Measured properties

Experiment gives KAlSi2O6 (leucite) a density of 2.49 g/cm³.
Experiment gives Sb2O3 (valentinite, printed as specific gravity) a density of 5.76 g/cm³.
Experiment gives YSI (hexagonal) a density of 4.03 g/cm³.
Experiments find that Na6Pb3(PS4)4 (β, cubic, calculated from X-ray cell, 173 K) has a density of 3.584 g/cm³.
Experiments find that Cu2BaSnS4 (trigonal, calculated from X-ray cell) has a density of 4.616 g/cm³.
Experiments find that UO2(IO3)2(H2O) (β, 291 K) has a density of 5.052 g/cm³.
Experiment gives BPS4 (α, orthorhombic, experimental, not X-ray) a density of 1.98 g/cm³.
Experiment gives Cu0.8Co0.2Fe2O4 (Fd-3m, ceramic, spinel, X-ray density) a density of 5.48 g/cm³.